Experimental results

- Ge (at 10000 nm, approximate, constant from 2 to 150 um): reflectance (measured) 36 %
- Cu (at 2000 nm, polished surface): reflectance (measured) 96 %